Laboratory data

Experiments find that Ni0.76Al0.24 (Pm-3m, L1_2, smoothed values, 1000 K) has a thermal conductivity of 32.7 W/(m K). Experiments find that ZrSiO4 (zircon, 0% porosity, 1673 K) has a thermal conductivity of 3.97 W/(m K). Experiment gives Fe (polycrystal, Armco iron, commercial purity, 194.5 K) a thermal conductivity of 71.5 W/(m K). Experiment gives ZnS (polycrystal, CVD standard grade, mixed cubic and hexagonal) a thermal conductivity of 17 W/(m K). Experiments find that ZrSiO4 (I41/amd, ceramic, zircon, 0% porosity, 1673 K) has a thermal conductivity of 3.97 W/(m K). Experiments find that H2O (ice, temperature not stated for ice) has a thermal conductivity of 2 W/(m K). Experiments find that KAlSi2O6 (polycrystal, leucite, 298 K) has a thermal conductivity of 1.15 W/(m K). Experiments find that ZrSiO4 (zircon, natural mineral, along a, 366 K) has a thermal conductivity of 4.24 W/(m K). Experiments find that Zn57Mg34Er9 (quasicrystal, 298 K) has a thermal conductivity of 4.5 W/(m K). Experiment gives BeO (ceramic, 99% BeO, 373 K) a thermal conductivity of 184 W/(m K). Experiment gives SiO2 (quartz, in the basal plane, 8 K) a thermal conductivity of 860 W/(m K). Experiments find that Pb (113 K) has a thermal conductivity of 38.5 W/(m K). Experiment gives Bi2Te3 (film, n-type, annealed at 573 K) a thermal conductivity of 1.23 W/(m K). Experiments find that CuCl has a thermal conductivity of 0.84 W/(m K). Experiments find that Ni0.76Al0.24 (300 K) has a thermal conductivity of 21.37 W/(m K). Experiment gives UN (573 K) a thermal conductivity of 16.6 W/(m K). Experiments find that IrSb3 (skutterudite, lattice part, approximate) has a thermal conductivity of 10 W/(m K). Experiment gives Bi2Te3 (lattice part) a thermal conductivity of 1.2 W/(m K). Experiments find that Ag (99.9% pure, 291 K) has a thermal conductivity of 408 W/(m K). Experiment gives Y3Fe5O12 (Ia-3d, garnet, 300 K) a thermal conductivity of 7.4 W/(m K). Experiment gives Au (273 K) a thermal conductivity of 317.9 W/(m K). Experiments find that Al (673 K) has a thermal conductivity of 237 W/(m K). Experiment gives KAlSi3O8 (polycrystal, microcline, mineral aggregate, average over orientations, 298 K) a thermal conductivity of 2.49 W/(m K). Experiment gives Pb0.98In0.02Te (film, n-type, polycrystalline film, total, 300 K) a thermal conductivity of 1.4 W/(m K).